Values from experiment

According to lab measurements, CaSrFe1.33Mn0.67O5 (brownmillerite) has a unit cell of a = 5.534 Å, b = 15.513 Å, c = 5.409 Å. In the laboratory, UAlCo (P-62m, Fe2P type) shows a unit cell of c = 3.965 Å. In the laboratory, (CaO)3(Fe2O3)(CaHBO3)(H2O)10 (dried at 35% relative humidity) shows a unit cell of a = 5.959 Å, c = 48.299 Å. In the laboratory, HgBa2Ca2Cu3O8 (tetragonal, with unspecified excess oxygen) shows a unit cell of a = 3.86 Å, c = 15.86 Å. According to lab measurements, Cu2Yb2O5 (powder, orthorhombic indexing, short axis c') has a unit cell of c = 3.435 Å. According to lab measurements, Fe2SiO4 (fayalite) has a unit cell of a = 10.46 Å, b = 6.082 Å, c = 4.815 Å. In the laboratory, Dy2Fe11Al6 (R-3m, Th2Zn17 type) shows a unit cell of a = 8.64 Å, c = 12.57 Å. According to lab measurements, Sm2(WO4)3 has a unit cell of a = 7.699 Å, b = 11.492 Å, c = 11.451 Å.